Si3N4 (amorphous, film, at 436 nm) by measurement -> refractive index 2.1
Zn3(PO4)2(H2O)4 (at 589 nm, parahopeite, least principal value) by measurement -> refractive index 1.6
Mg7Fe2Si4O16F2 (at 589 nm, clinohumite, greatest principal value) by measurement -> refractive index 1.7
Si (at 2000 nm) by measurement -> refractive index 3.5
Ca4Al6Si6O24(CO3) (at 589 nm, meionite, along c, 298 K) by measurement -> refractive index 1.6
Ca7(SiO4)3F1.4(OH)0.6 (Pnma, at 589 nm, fluorchegemite, least principal value) by measurement -> refractive index 1.6
Na2HPO4(H2O)7 (at 589 nm, middle principal value, 298 K) by measurement -> refractive index 1.4
CaBePO4(OH) (at 589 nm, hydroxyl-herderite, brown natural crystal, 0.20% F, greatest principal value) by measurement -> refractive index 1.6
Cs2Mg(SO4)2(H2O)6 (at 589 nm, monoclinic Tutton's salt, least principal value) by measurement -> refractive index 1.5
AgBr (at 580 nm) by measurement -> refractive index 2.3
Al2.1O3 (film, RF sputtered film deposited at 300 C) by measurement -> refractive index 1.7
SiO2 (P3121, at 589 nm, α-quartz, along c) by measurement -> refractive index 1.6
K3MoCl6 (N'g, greatest principal value) by measurement -> refractive index 1.7
Na2WO4(H2O)2 (at 589 nm, middle principal value, 298 K) by measurement -> refractive index 1.6
KGa(SO4)2(H2O)12 (at 431 nm, alum, relative to air, 292 to 298 K) by measurement -> refractive index 1.5
K2CrO4 (red light, middle principal value) by measurement -> refractive index 1.7